Experimental results

formula & method & bulk modulus [GPa] \\
\hline
IBi2Sr2CaCu2O8 (IBi2212, iodine-intercalated, actual cation composition Bi2.2Sr1.8CaCu2) & experiment & 41.4 \\
MgSiO3 (Pnma, perovskite, adiabatic, 298 K) & experiment & 264 \\
LiF (Fm-3m, rock salt, from stiffness constants) & experiment & 68.16 \\
CuMoO4 (P-1, powder, α, second-order Birch-Murnaghan fit, B0' fixed at 4) & experiment & 67 \\